Reported measurements

Task: give the experimental result for Al2(UO2)3(PO4)2(OH)6(H2O)10 (at 589 nm, phuralumite, greatest principal value).
Answer: refractive index 1.6

Task: give the experimental result for Na2CaFe5Al2Si6O22(OH)2 (at 589 nm, mboziite, monoclinic amphibole, natural mineral, least principal value).
Answer: refractive index 1.7

Task: give the experimental result for FeSO4(H2O)7 (at 589 nm, monoclinic, least principal value, 298 K).
Answer: refractive index 1.5

Task: give the experimental result for BaZrSi3O9(H2O)3 (R32, at 589 nm, komkovite, in the basal plane).
Answer: refractive index 1.7

Task: give the experimental result for LiYF4 (I41/a, at 639.5 nm, scheelite, in the basal plane, 300 K).
Answer: refractive index 1.5

Task: give the experimental result for Ca3BaAl6O12(SO4) (at 589 nm, cubic).
Answer: refractive index 1.6

Task: give the experimental result for Sb (at 589 nm).
Answer: refractive index 2.4

Q: What refractive index has been measured for MgCO3 (at 589 nm, magnesite, along c)?
A: 1.5.

Task: give the experimental result for K2Ce(NO3)5(H2O)2 (at 647.6 nm, middle principal value).
Answer: refractive index 1.5

Task: give the experimental result for Na64Al64Si128O384(H2O)256 (Fd-3m, at 589 nm, faujasite).
Answer: refractive index 1.5

Task: give the experimental result for NaCl (at 1200 nm, 293 K).
Answer: refractive index 1.5

Task: give the experimental result for Mn(OH)2 (at 589 nm, pyrochroite).
Answer: refractive index 1.7

Task: give the experimental result for Al2(VO4)2(H2O)6.5 (at 589 nm, steigerite, mean index, cryptocrystalline, water content uncertain).
Answer: refractive index 1.7

Task: give the experimental result for Pt(NH3)5Cl4(H2O) (at 589 nm, along c).
Answer: refractive index 1.7

Task: give the experimental result for SrHPO4 (at 589 nm, greatest principal value, 298 K).
Answer: refractive index 1.6

Q: What refractive index has been measured for KF (at 589 nm)?
A: 1.4.

Task: give the experimental result for MgF2 (film, within transparency range).
Answer: refractive index 1.4

Q: What refractive index has been measured for CsBr (at 500 nm, 298 K)?
A: 1.7.

Q: What refractive index has been measured for SiO2 (at 589 nm, tridymite M (monoclinic), synthetic, middle principal value)?
A: 1.5.

Task: give the experimental result for Na6Mg(SO4)4 (P21/c, at 589 nm, vanthoffite, least principal value).
Answer: refractive index 1.5

Q: What refractive index has been measured for MgCr2O4 (at 589 nm)?
A: 2.

Task: give the experimental result for UO4(H2O)4 (at 589 nm, least principal value).
Answer: refractive index 1.5

Task: give the experimental result for Na3PO4(H2O)1 (at 589 nm, along c).
Answer: refractive index 1.5

Task: give the experimental result for CdCl2 (at 589 nm, least principal value).
Answer: refractive index 1.7

Task: give the experimental result for K2Li2Fe(CN)6(H2O)3 (at 671 nm, middle principal value).
Answer: refractive index 1.6

Task: give the experimental result for BaCl2 (at 589 nm, monoclinic, least principal value, 298 K).
Answer: refractive index 1.7

Q: What refractive index has been measured for KNO3 (greatest principal value)?
A: 1.5.

Task: give the experimental result for SiO2 (at 589 nm, keatite (tetragonal), along c).
Answer: refractive index 1.5

Task: give the experimental result for RbAlSi3O8 (at 589 nm, feldspar, sanidine-like, least principal value).
Answer: refractive index 1.5

Q: What refractive index has been measured for SiH0.11 (amorphous, film, long-wavelength, 2-5 um; glow discharge a-Si:H, 11 at.% H, deposited at 140 C)?
A: 3.5.

Q: What refractive index has been measured for K2SiO3 (at 589 nm, greatest principal value, 298 K)?
A: 1.5.

Task: give the experimental result for Na3Mn(PO4)(CO3) (P21/m, at 589 nm, sidorenkite, middle principal value).
Answer: refractive index 1.6